Values from experiment

- MnCl2 (Curie-Weiss fit, 90 to 600 K): Curie-Weiss temperature (measured) -4 K